Values from experiment

## W2N (film, fcc, N-deficient film, residual compressive stress 1.78 GPa)
Measured results
nanoindentation hardness: 26 GPa

## Si3N4 (amorphous, film, patterned coating labelled SiN, 298 K)
Measured results
nanoindentation hardness: 14 GPa

## Si (50 mN load)
Measured results
nanoindentation hardness: 12 GPa

## Ti (polycrystal, commercially pure, sintered 1200 °C for 6 h)
Measured results
nanoindentation hardness: 3.4 GPa